compound	saturation magnetostriction (lab-measured) [10⁻⁶]
Fe0.879Si0.121 (6.5 wt% Si)	0
Fe0.81Ga0.19 (polycrystal, A2, directionally grown rod, 720 mm/h, along rod axis, medium <001> texture, 74.1 MPa compressive prestress)	258
Fe77B19Si4 (amorphous, film, as-deposited, rf sputtered on glass)	39.1
Li0.5Fe2.5O4 (inverse spinel, ordered, along [111], 298 K)	1
Tm3Fe5O12 (Ia-3d, garnet, along [100], 78 K)	25
Co (298 K)	-55
Fe0.737Al0.263 (polycrystal, untextured, slowly cooled from 750 C, 298 K)	30.1
Fe0.959Ge0.041 (along [100], 293 K)	26
Ni (Fm-3m, fcc, along [100])	-49
Fe (along [111], 298 K)	-20
Tb0.6Dy0.4 (P63/mmc, hcp, under 4.4 MPa axial prestress, along b, 77 K)	6300
Co	-52
Li0.5Fe2.5O4 (spinel, parallel to applied field)	-18
Fe0.909Al0.091 (along [111], 77 K)	-19
Li0.5Fe2.5O4 (spinel, along [100], 293 K)	-28.7
CoFe2O4 (along [100])	-250